Reported measurements

ErBO3 (C2/c, π, pseudowollastonite type, mean of eight bonds, Er1 site, for Er-O, 293 K) | measured | bond length 2.364 Å
Fe (bcc, for Fe-Fe, 298 K) | measured | bond length 2.5 Å